Laboratory data

By experiment, one obtains for (NH4)2Cr2O7 (C2/c, 298 K) a density of 2.1 g/cm³.